Ca2B6O11(H2O)5 (colemanite, eps33 component, at 1 kHz, along c, 293 K) was studied experimentally, and its static permittivity equals 25. Ba0.7Ca0.3Fe0.5Nb0.5O3 (ceramic, at 7.8 GHz) was studied experimentally, and its static permittivity equals 58. As measured, Al2O3 (ceramic, at 100 MHz, 99.9% alumina, translucent, 3.99 g/cm3) is found to have a static permittivity of 10. Pb0.4Ca0.6Mg0.3333Nb0.6667O3 (ceramic, at 5 GHz) was studied experimentally, and its static permittivity equals 66. As measured, TiO2 (P42/mnm, rutile, at 100 MHz, along c, 290 to 295 K) is found to have a static permittivity of 170. As measured, BaSO4 (barite, along c) is found to have a static permittivity of 7.6. As measured, Ba3.75Nd9.5Ti18O54 (ceramic, at microwave frequencies) is found to have a static permittivity of 86. As measured, BaNi2Al0.73Fe15.27O27 (polycrystal, W-type hexaferrite, at 9.5 GHz, isotropic sample, 298 K) is found to have a static permittivity of 15. As measured, Ge (at 1 MHz, 298 K) is found to have a static permittivity of 16. As measured, SiO2 (amorphous, fused silica, constant from 100 Hz to 10 GHz, 298 K) is found to have a static permittivity of 3.8. As measured, GaAs (approximate value) is found to have a static permittivity of 13. BaTiO3 (single-domain, polar direction, along c, 293 K) was studied experimentally, and its static permittivity equals 230.